{"formula": "ScF3", "source": "measured", "melting point [°C]": 1550}
{"formula": "As (rhombohedral, under pressure, above the 616 C boiling point)", "source": "measured", "melting point [°C]": 817}